Measurements on Al (orientation average, 298 K) yield a longitudinal speed of sound of 6.4 km/s.
Measurements on Mg2SiO4 (Fd-3m, spinel, isotropic average from elastic moduli, 298 K) yield a longitudinal speed of sound of 9.8 km/s.
By experiment, one obtains for ZnO (film, textured film, density 12% below crystal) a longitudinal speed of sound of 4.9 km/s.
By experiment, one obtains for MnO (293 K) a longitudinal speed of sound of 6.7 km/s.